Values from experiment

| compound | elastic constant C11 [GPa], lab-measured |
|---|---|
| RbCl (cubic, 298 K) | 36.1 |